Experimental results

formula, source, unit cell
"PbSc0.4333W0.2167Zr0.35O3 (powder, perovskite, B-site disordered, given for doubled cell, twice the simple perovskite cell; temperature not stated (20 K or 290 K))", experimental, a = 8.205 Å
NaSrNb2O6F (Dion-Jacobson n=2), experimental, "a = 3.848 Å, c = 20.18 Å"
"Sr (Fm-3m, α, fcc, 298 K)", experimental, a = 6.076 Å
"Ta(Pd0.67Rh0.33)3 (γ, hP40)", experimental, "a = 5.52 Å, c = 22.43 Å"
"VN (Fm-3m, NaCl type)", experimental, a = 4.126 Å
"Sr0.87Ti4(OH)2.26O1.74(SiO4)3(H2O)4 (P-43m, pharmacosiderite type, Sr-exchanged ivanyukite)", experimental, a = 7.834 Å
CaMg(SiO3)2 (diopside), experimental, "a = 9.743 Å, b = 8.923 Å, c = 5.251 Å"
"KCoF3 (perovskite, cubic perovskite cell)", experimental, a = 4.08 Å
Sm4Ge3S12 (hexagonal), experimental, "a = 19.19 Å, c = 7.95 Å"
"Fe2O3 (R-3c, α, corundum, 298 K)", experimental, c = 13.749 Å
PuI3 (PuBr3 type), experimental, a = 4.33 Å
"NaWO3 (Pm-3m, cubic perovskite type (E21))", experimental, a = 3.84 Å
NpAl3, experimental, a = 4.262 Å
YBa2Cu3O6.81 (orthorhombic 123), experimental, "a = 3.823 Å, b = 3.886 Å, c = 11.681 Å"
"Ba3PrInS6 (R-3c, K4CdCl6 type)", experimental, "a = 12.12 Å, c = 13.98 Å"
"NH4H2PO4 (tetragonal, point group -42m)", experimental, c = 7.548 Å